Laboratory data

Task: give the experimental result for Co0.57Ga0.43 (quenched sample).
Answer: Curie temperature 81 K